| Compound | $E_g$ (eV) |
|---|---|
| U2Co3Si5 | 0 |
| ZrCo2Zn20 | 0 |
| Sc3CoC4 | 0 |
| CoLu3 | 0 |